Measured properties

As measured, Ni (for Si, 1070 to 1250 K) is found to have an activation energy of diffusion of 271 kJ/mol.
As measured, Fe0.9912Mo0.0088 (polycrystal, paramagnetic, for Fe, 953 to 1173 K) is found to have an activation energy of diffusion of 257 kJ/mol.